Measured properties

As measured, Ag0.597Pd0.403 is found to have a density of 11.1 g/cm³.

ThCl4 (298 K) was studied experimentally, and its density equals 4.62 g/cm³.

Zn (commercially pure, relative density) was studied experimentally, and its density equals 7.1 g/cm³.

As measured, Cr(OH)3 (amorphous) is found to have a density of 2.9 g/cm³.

As measured, SbAs (R-3m, stibarsen, calculated from X-ray cell) is found to have a density of 6.307 g/cm³.

CaHPO4(H2O)2 (C2/c) was studied experimentally, and its density equals 2.306 g/cm³.

Ba(Co0.33Ta0.67)O3 (perovskite-type) was studied experimentally, and its density equals 7.935 g/cm³.

As measured, SiO2 (high cristobalite (cubic)) is found to have a density of 2.21 g/cm³.

As measured, VI2 (273 K) is found to have a density of 5 g/cm³.

TbB6 was studied experimentally, and its density equals 5.422 g/cm³.

As measured, Ag2SO4 (298 K) is found to have a density of 5.363 g/cm³.

As measured, Cu (Fm-3m, X-ray density) is found to have a density of 8.935 g/cm³.

FeO(OH) was studied experimentally, and its density equals 4.28 g/cm³.

C (graphite, natural graphite, 298 K) was studied experimentally, and its density equals 2.26 g/cm³.

Sm2(Zr0.9Ce0.1)2O7 (ceramic, pyrochlore, theoretical density from XRD cell) was studied experimentally, and its density equals 6.6573 g/cm³.

As measured, Ba3Co2Fe24O41 (Z-type hexaferrite) is found to have a density of 5.35 g/cm³.